By experiment, one obtains for KMnO4 (orthorhombic, printed as specific gravity) a density of 2.703 g/cm³.